Laboratory data

Cu2Zn0.5Cd0.5SnS4 | measured | band gap 1.36 eV
Dy2S3 (orthorhombic) | measured | band gap 1.77 eV
Y2O3 | measured | band gap 6.0 eV
B (thermal gap from intrinsic region above 200 C, Hall effect) | measured | band gap 1.38 eV
GaP (zincblende, indirect, 298 K) | measured | band gap 2.26 eV
GaSb (direct, magnetoabsorption, 4 K) | measured | band gap 0.81 eV
NaBa4Ge3S10Cl | measured | band gap 3.49 eV
BaGeOS2 (orthorhombic) | measured | band gap 4.43 eV
BaCdGeSe4 (orthorhombic) | measured | band gap 1.77 eV
CsSb | measured | band gap 0.61 eV
ZnO (P63mc, wurtzite, 300 K) | measured | band gap 3.34 eV
AlN (direct, 0 K) | measured | band gap 6.25 eV